[measured] Mn0.162Ag0.838 (572 K): linear thermal expansion coefficient = 22.7 10⁻⁶/K
[measured] BeO (1273 to 2273 K): linear thermal expansion coefficient = 10.1 10⁻⁶/K
[measured] RbI (200 to 300 K): linear thermal expansion coefficient = 39.7 10⁻⁶/K
[measured] NdBa0.5Sr0.5Co2O5.3 (P4/mmm, ceramic, tetragonal double perovskite, mean, in air, 308 to 1173 K): linear thermal expansion coefficient = 24.28 10⁻⁶/K
[measured] TiO2 (ceramic, sintered, density 4.0 g/cm3, 298 to 1273 K): linear thermal expansion coefficient = 9 10⁻⁶/K
[measured] Mn3Ag0.5Co0.5N (polycrystal, antiperovskite, 300 to 320 K): linear thermal expansion coefficient = -4.996 10⁻⁶/K
[measured] Dy (273 to 373 K): linear thermal expansion coefficient = 8.6 10⁻⁶/K
[measured] Ti (α, 293 to 923 K): linear thermal expansion coefficient = 10.1 10⁻⁶/K
[measured] SiO2 (amorphous, 293 to 373 K): linear thermal expansion coefficient = 0.54 10⁻⁶/K
[measured] SrMo0.9Fe0.1O3 (perovskite, oxygen-deficient, in air, 573 to 1123 K): linear thermal expansion coefficient = 13.8 10⁻⁶/K
[measured] Cu (commercial-purity tough-pitch copper): linear thermal expansion coefficient = 16.8 10⁻⁶/K
[measured] Ti (average engineering value): linear thermal expansion coefficient = 8.8 10⁻⁶/K
[measured] CaF2 (cubic, 300 K): linear thermal expansion coefficient = 18.85 10⁻⁶/K
[measured] CaMg(CO3)2 (dolomite, along c): linear thermal expansion coefficient = 22.9 10⁻⁶/K
[measured] Pu (Fm-3m, polycrystal, δ, mean over phase range): linear thermal expansion coefficient = -8.8 10⁻⁶/K
[measured] CdTe (F-43m, zincblende, 300 K): linear thermal expansion coefficient = 5 10⁻⁶/K
[measured] BeO (ceramic, α, 99.5% BeO, 2.90 g/cm3, 298 to 1273 K): linear thermal expansion coefficient = 8.9 10⁻⁶/K
[measured] KPb2Br5 (monoclinic, along b): linear thermal expansion coefficient = 36 10⁻⁶/K
[measured] ZrScMo2VO12 (orthorhombic, Pbcn setting, along b): linear thermal expansion coefficient = -5.43 10⁻⁶/K
[measured] PuO2 (300 K): linear thermal expansion coefficient = 6.7 10⁻⁶/K
[measured] Al2O3 (ceramic, 99.5% Al2O3, dense, 873 to 1073 K): linear thermal expansion coefficient = 9 10⁻⁶/K
[measured] HfMnMo3O12 (Pnma, ceramic, orthorhombic, 420 to 700 K): linear thermal expansion coefficient = -3.8 10⁻⁶/K
[measured] MgO (300 K): linear thermal expansion coefficient = 10.5 10⁻⁶/K
[measured] Ge (100 K): linear thermal expansion coefficient = 2.29 10⁻⁶/K